{"formula": "GeS (along c, 298 K)", "source": "lab-measured", "electronic permittivity": 10}
{"formula": "GaTe (monoclinic, in the basal plane)", "source": "lab-measured", "electronic permittivity": 6.97}